- Dy2WO2.84N2.10 (Fm-3m, powder, defect fluorite): unit cell (experimental) a = 5.24 Å
- GdH3 (hcp): unit cell (experimental) a = 3.75 Å, c = 6.69 Å